Laboratory data

Task: give the experimental result for CoSi.
Answer: Seebeck coefficient -72 μV/K

Task: give the experimental result for Tb (100 K).
Answer: Seebeck coefficient -1.6 μV/K

Task: give the experimental result for CoSi.
Answer: Seebeck coefficient -70 μV/K

Task: give the experimental result for Ni (80 K).
Answer: Seebeck coefficient -8.1 μV/K

Task: give the experimental result for Cu2SnTe3 (metallic, 298 K).
Answer: Seebeck coefficient 6 μV/K

Q: What Seebeck coefficient has been measured for Ba7.72Ga13.96Si32.32 (Pm-3n, polycrystal, 1.4e+21 carriers per cm³, type-I clathrate, n-type, 298 K)?
A: -42 μV/K.

Q: What Seebeck coefficient has been measured for Sb2Te3 (film, 4.2e+19 carriers per cm³, p-type, (00l)-oriented film, in the basal plane, 298 K)?
A: 214 μV/K.

Q: What Seebeck coefficient has been measured for Bi3Se2Te (film, 3.6e+20 carriers per cm³, n-type, nanocrystalline PLD film, 298 K)?
A: -69 μV/K.